As measured, Al2O3 (ceramic, 1 kg load, density 3.90 g/cm3) is found to have a Knoop hardness of 1440 kgf/mm².